Laboratory data

YF3 by measurement -> heat of fusion 28 kJ/mol
CaO (cubic) by measurement -> heat of fusion 79.5 kJ/mol
POCl3 by measurement -> heat of fusion 13 kJ/mol
H2O (hexagonal) by measurement -> heat of fusion 6.01 kJ/mol